Laboratory data

By experiment, one obtains for Gd2Fe14B (4e site, for Fe, 298 K) a hyperfine field of 28 T.

Measurements on Cu0.5Co0.5Fe2O4 (Fd-3m, powder, spinel, B site, for Fe, 298 K) yield a hyperfine field of 49 T.

Measurements on Fe2(SO4)3 (low-temperature saturation value, for Fe) yield a hyperfine field of 55 T.

By experiment, one obtains for YCo2Fe2B (6i1 site, for Fe, 78 K) a hyperfine field of 18 T.

Measurements on Eu3O4 (Eu(II) site, for Eu, 1.2 K) yield a hyperfine field of 30 T.

Measurements on Y2Fe14B (8j1 site, for Fe, 298 K) yield a hyperfine field of 26 T.

Measurements on La2Fe14B (16k1 site, for Fe, 298 K) yield a hyperfine field of 29 T.

Measurements on Fe2.34Mg0.49O4 (powder, maghemite, tetrahedral A site, for Fe, 20 K) yield a hyperfine field of 50 T.

Measurements on Fe2O3 (powder, maghemite, γ, for Fe) yield a hyperfine field of 49 T.

Measurements on Ni (at dilute implanted Dy impurity, first component, extrapolated to 0 K, for Dy) yield a hyperfine field of 585 T.

By experiment, one obtains for Cs2FeO4 (for Fe, 2.8 K) a hyperfine field of 15 T.

By experiment, one obtains for YCo12B6 (18h site, h2 subspectrum, 0.5 wt% 57Fe, low temperature, for Fe) a hyperfine field of 16 T.

Measurements on Gd3Fe5O12 (Ia-3d, garnet, tetrahedral d site, for Fe, 286 K) yield a hyperfine field of 41 T.

Measurements on Fe0.5Cu0.5 (fcc, average over distribution, nanocrystalline metastable alloy, for Fe, 78 K) yield a hyperfine field of 29 T.

Measurements on Gd2Fe14B (16k2 site, for Fe, 298 K) yield a hyperfine field of 31 T.

Measurements on Fe2(PO4)O (α, Fe(III) site, for Fe, 100 K) yield a hyperfine field of 48 T.